Q: What Curie temperature has been measured for Fe2O3 (γ (maghemite))?
A: 675 °C.

Q: What Curie temperature has been measured for Mg0.95Mn0.19Fe1.86O4 (ceramic)?
A: 346 °C.

Q: What Curie temperature has been measured for Fe2.69Ti0.31O4?
A: 400 °C.

Task: give the experimental result for Fe7S8 (monoclinic pyrrhotite, approximate).
Answer: Curie temperature 300 °C

Q: What Curie temperature has been measured for Ni0.98Co0.02Fe2O4 (polycrystal)?
A: 590 °C.

Task: give the experimental result for NiFe0.86Ga0.38Al0.76O4 (Fd-3m, spinel).
Answer: Curie temperature 130 °C

Q: What Curie temperature has been measured for Fe (bcc, approximate, A2 magnetic transformation)?
A: 775 °C.

Q: What Curie temperature has been measured for MnAl (tetragonal)?
A: 377 °C.

Q: What Curie temperature has been measured for Fe72.5Ga27.5 (Im-3m, A2)?
A: 350 °C.

Task: give the experimental result for Ni0.945V0.055.
Answer: Curie temperature 67 °C

Q: What Curie temperature has been measured for Ni (approximate, from thermal diffusivity anomaly)?
A: 350 °C.

Task: give the experimental result for BaFe12O19 (ceramic, hard magnetic barium ferrite).
Answer: Curie temperature 450 °C

Task: give the experimental result for MnBi (P63/mmc, film, NiAs type, on heating; magnetization recovers at 345 C on cooling).
Answer: Curie temperature 360 °C

Task: give the experimental result for MnBi (film, high-temperature phase, NiAs type, quenched high-temperature phase).
Answer: Curie temperature 180 °C

Task: give the experimental result for NiFe2O4 (ceramic, commercial ferrite with small cobalt ferrite addition).
Answer: Curie temperature 590 °C

Task: give the experimental result for Ba3Co2Fe24O41 (hexagonal ferrite).
Answer: Curie temperature 410 °C

Task: give the experimental result for Ni50.4Mn27.2Ga22.5.
Answer: Curie temperature 103 °C

Q: What Curie temperature has been measured for Fe4N (perovskite)?
A: 488 °C.

Task: give the experimental result for MgFe2O4 (Fd-3m, spinel).
Answer: Curie temperature 320 °C

Q: What Curie temperature has been measured for Fe81Ga19 (Im-3m, polycrystal, A2)?
A: 713 °C.

Q: What Curie temperature has been measured for Ba2Zn2Fe12O22 (hexaferrite)?
A: 130 °C.

Q: What Curie temperature has been measured for Fe0.942Si0.058 (3 wt% Si grain-oriented steel)?
A: 750 °C.

Task: give the experimental result for Co21Sn2B6 (Fm-3m, tau (Cr23C6 type)).
Answer: Curie temperature 152 °C

Q: What Curie temperature has been measured for CrTe?
A: 61 °C.

Task: give the experimental result for Ni0.983Cr0.017.
Answer: Curie temperature 298 °C

Task: give the experimental result for Fe80B20 (amorphous).
Answer: Curie temperature 378 °C

Q: What Curie temperature has been measured for Fe0.229Ni0.771?
A: 580 °C.

Task: give the experimental result for Ni49.3Mn29.9Ga20.8.
Answer: Curie temperature 92 °C

Task: give the experimental result for Ni0.933Cr0.067.
Answer: Curie temperature 72 °C

Q: What Curie temperature has been measured for Fe62Nb8B30 (amorphous, bulk metallic glass)?
A: 245 °C.

Q: What Curie temperature has been measured for NiFe2O4 (spinel)?
A: 580 °C.

Q: What Curie temperature has been measured for Fe40Ni40B20 (amorphous)?
A: 396 °C.